Laboratory data

Ba4In8Sb16 (orthorhombic) | experimental | unit cell a = 10.166 Å, b = 4.524 Å, c = 19.495 Å
Ni56.8P14.5Sn28.7 (P63/mmc, Ni3Sn2 HT, InNi2 type, solid solution equilibrated at 850 C) | experimental | unit cell a = 3.872 Å, c = 5.211 Å
PuH2.51 (cubic, 300 K) | experimental | unit cell a = 5.342 Å
Bi2Pd (α) | experimental | unit cell a = 12.74 Å, b = 4.25 Å, c = 5.665 Å
Al2O3 (θ) | experimental | unit cell a = 5.62 Å, c = 11.74 Å
Al (99.9986% purity) | experimental | unit cell a = 4.05 Å
Bi2Fe4O9 (polycrystal, 298 K) | experimental | unit cell a = 7.973 Å, b = 8.441 Å, c = 6.003 Å
K3Nb7O19 | experimental | unit cell a = 14.143 Å, b = 9.948 Å, c = 6.463 Å
Cs3As2Cl9 (hexagonal, Cs3As2Cl9 type) | experimental | unit cell a = 7.37 Å, c = 8.91 Å
La3Fe0.5GeSe7 (hexagonal) | experimental | unit cell a = 10.719 Å, c = 6.08 Å
K3BAs2 (monoclinic) | experimental | unit cell c = 9.212 Å
Al(BH4)3 (Pna21, 195 K) | experimental | unit cell a = 18.021 Å, b = 6.138 Å, c = 6.199 Å
YbNi5 (P6/mmm, CaCu5 type) | experimental | unit cell a = 4.841 Å, c = 3.965 Å
Na2S2O7 | experimental | unit cell a = 6.806 Å, b = 6.827 Å, c = 6.786 Å
BaZrO3 (perovskite) | experimental | unit cell a = 4.18 Å
TiSe2 (octahedral coordination) | experimental | unit cell a = 3.54 Å, c = 6.008 Å
ZrC0.97 | experimental | unit cell a = 4.698 Å
FeSb2 (marcasite type) | experimental | unit cell b = 5.831 Å
Na (P63/mmc, A3, low-temperature phase below -237 C) | experimental | unit cell a = 3.767 Å, c = 6.154 Å
Ca8Mn10(SiO4)3(Si3O10)3(OH)10(H2O)4 (orientite, axes set with c near 9 A) | experimental | unit cell a = 6.094 Å, b = 19.042 Å, c = 9.026 Å
Nb0.45Os0.55 (I-43m, α-Mn) | experimental | unit cell a = 9.72 Å
DyRu3B2 (P6/mmm, hexagonal CeCo3B2 type) | experimental | unit cell c = 3.016 Å
Sr2Y8Si6O26 (apatite) | experimental | unit cell a = 9.38 Å, c = 6.86 Å
CrSb2 (marcasite type) | experimental | unit cell a = 6.019 Å, b = 6.861 Å, c = 3.271 Å